Measured properties

compound & method & formation enthalpy [kJ/mol] \\
\hline
Ti2O3 (298 K) & experiment & -1535.5 \\
AgInSe2 & experiment & -241.8 \\